Laboratory data

As measured, Ca2Mg5Si8O22(OH)2 (at 589 nm, tremolite, single value for birefringent crystal) is found to have a refractive index of 1.6.

Fe3(OH)2Si4O10 (at 589 nm, minnesotaite, greatest principal value) was studied experimentally, and its refractive index equals 1.6.

MnSO4(H2O) (at 589 nm, szmikite, single value) was studied experimentally, and its refractive index equals 1.6.

SnO2 (visible light) was studied experimentally, and its refractive index equals 2.

La(NO3)3(H2O)4 (at 589 nm, greatest principal value) was studied experimentally, and its refractive index equals 1.6.

As measured, ZnS (at 450 nm, cubic, -43m) is found to have a refractive index of 2.5.

Li2PtF6 (middle principal value) was studied experimentally, and its refractive index equals 1.6.

SmCl3(H2O)6 (at 589.3 nm, monoclinic, greatest principal value) was studied experimentally, and its refractive index equals 1.6.

VO(OH)2 (at 589 nm, least principal value) was studied experimentally, and its refractive index equals 1.8.

Na2HAsO4(H2O)7 (at 589 nm, anisotropic crystal) was studied experimentally, and its refractive index equals 1.5.

As measured, CaF2 (Fm-3m, at 589 nm, fluorite) is found to have a refractive index of 1.4.

As measured, KH2AsO4 (at 546 nm, along c) is found to have a refractive index of 1.5.

SiO2 (amorphous, at 1529.5 nm, 293 K) was studied experimentally, and its refractive index equals 1.4.

Mg2(PO4)F (P21/c, at 589 nm, wagnerite, natural mineral, middle principal value) was studied experimentally, and its refractive index equals 1.6.

As measured, InAs (below the gap) is found to have a refractive index of 3.4.

As measured, Si3N4 (amorphous, film, PECVD at 300 C, hydrogenated) is found to have a refractive index of 2.